Laboratory data

Si (ground state n = 1) | experimental | exciton binding energy 15 meV
ZnO (free exciton) | experimental | exciton binding energy 60 meV
Ge (direct exciton at zone centre, approximate, 4 K) | experimental | exciton binding energy 1.5 meV
CdTe (4 K) | experimental | exciton binding energy 10 meV